[experimental] Ge30.5P15.5Se8 (Fm-3, clathrate-I superstructure): unit cell = a = 20.41 Å
[experimental] CuGa0.75In0.25S0.5Se1.5 (film, chalcopyrite, sphalerite subcell, spray-pyrolysed): unit cell = a = 5.7 Å
[experimental] AgGa0.4In0.6Se2 (chalcopyrite): unit cell = a = 6.05 Å, c = 11.36 Å
[experimental] Ce0.6Pr0.4Al2: unit cell = a = 8.05 Å
[experimental] TiO2 (P42/mnm, rutile): unit cell = c = 2.96 Å
[experimental] Ni3Ga2 (P63/mmc, γ, NiAs type): unit cell = a = 3.99 Å
[experimental] PuS2 (tetragonal): unit cell = a = 7.96 Å, c = 7.96 Å
[experimental] KSe(SeCN)3(H2O)0.5: unit cell = a = 9.17 Å, b = 13.38 Å, c = 9.06 Å
[experimental] ThSe (Fm-3m, NaCl type): unit cell = a = 5.88 Å
[experimental] B6.5C (R-3m, B4C type): unit cell = a = 5.63 Å, c = 12.19 Å
[experimental] KB6 (cubic): unit cell = a = 4.23 Å
[experimental] Pb4O2(OH)2(SO4) (kennygayite, triclinic): unit cell = a = 6.38 Å, b = 7.45 Å, c = 10.31 Å
[experimental] W (Im-3m, bcc α-W): unit cell = a = 3.17 Å
[experimental] Mg5Yb6Si5O24 (Ia-3d): unit cell = a = 12.02 Å
[experimental] BaSi2 (orthorhombic BaSi2 type): unit cell = c = 11.55 Å
[experimental] La2CuO4 (orthorhombic 214-O, approximate, rounded value): unit cell = a = 5.4 Å, b = 5.4 Å, c = 13.2 Å
[experimental] FeSi2Se4 (hexagonal): unit cell = a = 3.62 Å, c = 6.05 Å
[experimental] HgO (montroydite): unit cell = a = 6.61 Å, b = 5.52 Å, c = 3.52 Å
[experimental] YBa2Cu2.01Co0.99O7.20 (tetragonal 1-2-3): unit cell = a = 3.89 Å, c = 11.66 Å
[experimental] Rh2O3 (R-3c, I, corundum, 298 K): unit cell = c = 13.81 Å
[experimental] Ca8Li8Be24P24O96(H2O)38 (I23, pahasapaite): unit cell = a = 13.78 Å
[experimental] MoN (Fm-3m, film, B1, approximate, from (200) spacing, ion beam deposited): unit cell = a = 4.25 Å
[experimental] La0.6Sr1.4NiO4 (I4/mmm, powder, K2NiF4 type): unit cell = a = 3.82 Å, c = 12.32 Å
[experimental] MoS2 (P63/mmc, 2H-MoS2 type): unit cell = a = 3.16 Å
[experimental] KCNO (tetragonal): unit cell = a = 6.08 Å, c = 7.04 Å
[experimental] Ru2Sn3 (chimney-ladder, tP20): unit cell = a = 6.17 Å, c = 9.91 Å
[experimental] Ba(Gd0.5Re0.5)O3 ((NH4)3FeF6 type ordered perovskite): unit cell = a = 8.43 Å
[experimental] HAl(UO2)4(AsO4)4(H2O)40 (arsenuranospathite, pseudotetragonal, pseudotetragonal cell): unit cell = a = 7.16 Å, c = 30.37 Å
[experimental] Ni75Al10Fe15 (Pm-3m, polycrystal, L12, annealed at 770 K, not fully ordered): unit cell = a = 3.56 Å
[experimental] LaNiBN (tetragonal): unit cell = a = 3.73 Å
[experimental] SiO2 (SSZ-24 (AFI zeolite), all-silica, calcined (template removed)): unit cell = a = 13.67 Å
[experimental] KCa2Na3Nb6O19: unit cell = a = 3.87 Å, b = 3.88 Å, c = 52.8 Å